Laboratory data

formula	melting point (measured) [K]
MoB (β, orthorhombic, congruent)	2872
Ca (Im-3m, β, bcc)	1112.7
NH4NO3 (solid)	442.8
Fe2SiO4 (Mg2SiO4 type)	1493
EuI2	853.15
N2O (solid)	182.1
Cu(NO3)2(H2O)3	387.5
LiF	1115
FeO (wustite, nominal FeO composition)	1652
LiF (W-doped scintillator)	1133
GaP	1739
Al23O27N5 (ALON)	2300